## Sm0.58Y0.42S (Fm-3m, NaCl type, along [100])
Measured results
Poisson's ratio: -0.299